Researchers measured MoSi2 (ceramic, 298 to 1773 K) and found that its linear thermal expansion coefficient is 8.8 10⁻⁶/K.
When Pu (γ, orthorhombic, along c, 483 to 583 K) is measured, the linear thermal expansion coefficient is 84 10⁻⁶/K.
When Al2O3 (mean linear coefficient, 273 to 1273 K) is measured, the linear thermal expansion coefficient is 8.8 10⁻⁶/K.
Researchers measured Al2O3 (ceramic, nominally 99.5% pure, 298 to 773 K) and found that its linear thermal expansion coefficient is 7.3 10⁻⁶/K.